Experiment gives SnO2 (approximate, below 300 C) a linear thermal expansion coefficient of 4 10⁻⁶/K.
Experiment gives CdS (P63mc, wurtzite, along a) a linear thermal expansion coefficient of 4.3 10⁻⁶/K.
Experiments find that Th (Fm-3m, fcc) has a linear thermal expansion coefficient of 11.2 10⁻⁶/K.
Experiments find that CeSn3 (provisional reference values, 100 K) has a linear thermal expansion coefficient of 28 10⁻⁶/K.
Experiments find that Be (593 K) has a linear thermal expansion coefficient of 18.3 10⁻⁶/K.
Experiments find that Al2O3 (corundum, ruby, Cr-doped, in the basal plane) has a linear thermal expansion coefficient of 4.78 10⁻⁶/K.
Experiments find that CaSiO3 (β, 298 to 773 K) has a linear thermal expansion coefficient of 5.68 10⁻⁶/K.
Experiments find that Zn (in the basal plane) has a linear thermal expansion coefficient of 14.2 10⁻⁶/K.
Experiment gives ZrSiO4 (in the basal plane) a linear thermal expansion coefficient of 3.7 10⁻⁶/K.
Experiments find that Nb (373 K) has a linear thermal expansion coefficient of 7 10⁻⁶/K.
Experiments find that Pd (800 K) has a linear thermal expansion coefficient of 14.5 10⁻⁶/K.
Experiments find that CsI (Tl-doped scintillator) has a linear thermal expansion coefficient of 50 10⁻⁶/K.